Values from experiment

Al2O3 (ceramic, at 1 MHz, 99% alumina substrate) | experimental | static permittivity 9.9